Values from experiment

formula & method & density [g/cm³] \\
\hline
CsCl (initial density of shock specimen) & experiment & 3.95 \\
Al2O3 (ceramic, purity >96%) & experiment & 3.98 \\
NiS (rhombohedral, calculated from X-ray cell) & experiment & 5.374 \\
CaAl2Si2O8 (hexagonal anorthite) & experiment & 2.786 \\
Co & experiment & 8.739 \\
InLa3Sn0.5S7 (hexagonal, calculated from X-ray cell) & experiment & 4.838 \\
Ag2S (Silberglanz) & experiment & 7.3 \\
MnS (Fm-3m, alabandite, calculated from X-ray cell) & experiment & 4.05 \\
MoCl3 (C2/m, α) & experiment & 3.74 \\
Pb3Mn(AsO3)2(AsO2OH) (Pc, trigonite) & experiment & 6.1 \\
Pb3As4S9 (baumhauerite, triclinic) & experiment & 5.24 \\
Yb (high-temperature form, above 789 C) & experiment & 6.54 \\
RuBr3 (Pmmn, X-ray density) & experiment & 5.34 \\
U2N3 (β, hexagonal, theoretical (full) density) & experiment & 12.24 \\
Nb (initial density of shock samples) & experiment & 8.586 \\
EuO (Fm-3m) & experiment & 8.197 \\